- Al2O3 (R-3c, sapphire, fast axis, along c): refractive index (measured) 1.76
- Mg2CO3(OH)2(H2O)3 (at 589 nm, artinite): refractive index (measured) 1.5
- AgCl (at 11000 nm, 297 K): refractive index (measured) 1.9756
- YAlO3 (Pnma, least principal value, 300 K): refractive index (measured) 1.929
- TeO2 (at 488 nm, in the basal plane): refractive index (measured) 2.332
- BaTiO3 (at 633 nm, tetragonal, in the basal plane): refractive index (measured) 2.41
- NaNO3 (R-3c, at 397 nm, calcite type, in the basal plane, 290 K): refractive index (measured) 1.626
- CdS (at photon energy near the band gap, 298 K): refractive index (measured) 2.6
- Au (at 2000 nm): refractive index (measured) 0.47
- ZnO (film, at 633 nm): refractive index (measured) 1.98
- NaPO3 (at 589 nm, hexametaphosphate (Graham's salt)): refractive index (measured) 1.482
- Ni (at 406 nm, 49.75° angle of incidence, magneto-optic measurement, 298 K): refractive index (measured) 1.51
- Al (film, at 650 nm, evaporated): refractive index (measured) 1.3
- CdS (at 1400 nm, hexagonal, along c): refractive index (measured) 2.314
- KH2PO4 (at 200 nm, in the basal plane, 298 K): refractive index (measured) 1.6226
- Fe3(AsO4)2(H2O)8 (at 589 nm, parasymplesite, greatest principal value): refractive index (measured) 1.705
- Cu3(IO3)6(H2O)2 (P-1, at 589 nm, bellingerite, greatest principal value): refractive index (measured) 1.99
- LiNbO3 (film, at 632.8 nm, LPE film on C-cut LiTaO3, along c): refractive index (measured) 2.191
- EuF3 (at 589 nm, only one index listed): refractive index (measured) 1.59
- CaMgAl(PO4)2(OH)(H2O)4 (at 589 nm, overite, least principal value): refractive index (measured) 1.568
- SiO (amorphous, at 1000 nm): refractive index (measured) 1.87
- CdS (at 512 nm, along c, 298 K): refractive index (measured) 2.751
- KAlSi3O8 (at 589 nm, orthoclase, mean of the principal indices): refractive index (measured) 1.52
- CuSO4 (at 589 nm, hydrocyanite): refractive index (measured) 1.733